Values from experiment

- GaN (wurtzite): longitudinal speed of sound (measured) 8 km/s
- HIO3 (α, 298 K): longitudinal speed of sound (measured) 3.08 km/s
- CaMgSi2O6 (diopside, along [001]): longitudinal speed of sound (measured) 8.6 km/s
- SrO (Hill average of single-crystal elastic constants, 240 K): longitudinal speed of sound (measured) 5.761 km/s
- KMnF3 (Pm-3m, cubic perovskite, Hill average of single-crystal elastic constants, 298 K): longitudinal speed of sound (measured) 5.581 km/s
- AlSb (F-43m, zincblende, along [100]): longitudinal speed of sound (measured) 4.528 km/s
- MgO: longitudinal speed of sound (measured) 9.692 km/s
- TeO2 (paratellurite, along [100]): longitudinal speed of sound (measured) 3 km/s